In the laboratory, RbCoF3 (Pm-3m, cubic perovskite, 298 K) shows a unit cell of a = 4.14 Å.